Laboratory data

As measured, SrO (Fm-3m, rock salt, 298 K) is found to have an elastic constant C11 of 175.47 GPa.

As measured, RbCl (90 K) is found to have an elastic constant C11 of 42.98 GPa.

AgCl was studied experimentally, and its elastic constant C11 equals 60.5 GPa.

As measured, LiNbO3 (trigonal, adiabatic, 298 K) is found to have an elastic constant C11 of 200 GPa.

As measured, CsGa(SO4)2(H2O)12 (alum) is found to have an elastic constant C11 of 30.69 GPa.

As measured, KI (extrapolated to 0 K, 0 K) is found to have an elastic constant C11 of 33.8 GPa.

As measured, Cd is found to have an elastic constant C11 of 121 GPa.

Re (P63/mmc, hcp) was studied experimentally, and its elastic constant C11 equals 613 GPa.

As measured, Fe (Im-3m, bcc) is found to have an elastic constant C11 of 230 GPa.

As measured, Mg (P63/mmc, hcp, 160 K) is found to have an elastic constant C11 of 61.89 GPa.

Tb (300 K) was studied experimentally, and its elastic constant C11 equals 69.24 GPa.

As measured, MgAl2O4 (Fd-3m, spinel, 298 K) is found to have an elastic constant C11 of 282.9 GPa.